Values from experiment

ZnO (substitutional (aligned) Ag, ion implanted, for Ag, along [10-11], 1123 to 1323 K) by measurement -> activation energy of diffusion 1.1 eV
La2CuO4 (orthorhombic, for O, along c, 873 to 1173 K) by measurement -> activation energy of diffusion 0.97 eV
Si (for Te, 1173 to 1523 K) by measurement -> activation energy of diffusion 3.3 eV
NaCl (for I, 773 to 923 K) by measurement -> activation energy of diffusion 1.9 eV
NaBr (for Br, 553 to 843 K) by measurement -> activation energy of diffusion 1.1 eV
Si (interstitial Mn, combined fit to two data sets, for Mn, 287 to 1473 K) by measurement -> activation energy of diffusion 0.71 eV
Si (for Sb) by measurement -> activation energy of diffusion 4 eV
Fe (α, bcc, for Fe) by measurement -> activation energy of diffusion 2.5 eV